Measured properties

compound & method & density [g/cm³] \\
\hline
Au (printed as specific gravity) & experiment & 19 \\
CaBr2 (orthorhombic, 298 K) & experiment & 3.4 \\
CaTm2Te4 (rhombohedral) & experiment & 6.3 \\
Si (face-centered cubic) & experiment & 2.3 \\
NH3OHCr(SO4)2(H2O)12 (alum) & experiment & 1.8 \\
GeO2 (P42/mnm, rutile, 298 K) & experiment & 6.2 \\
BaSO4 (barite, specific gravity, rounded) & experiment & 4.5 \\
Nd6MnGe2S14 (hexagonal, calculated from X-ray cell) & experiment & 4.9 \\
MoB & experiment & 8.8 \\
Ca5Si6O17(H2O)5 (C2/m, clinotobermorite 11 A, X-ray density, idealised formula) & experiment & 2.7 \\
FeS2 (powder, cubic, 301 K) & experiment & 5 \\
Ba2NaNb5O15 (orthorhombic, 298 K) & experiment & 5.4 \\
ICl3 (triclinic, 298 K) & experiment & 3.2 \\
Bi0.8Tm0.2FeO3 (ceramic, X-ray density, nominal composition, minor impurity phases present) & experiment & 8.2 \\
CuS (covellite) & experiment & 4.7 \\
Pu (plutonium-239) & experiment & 20 \\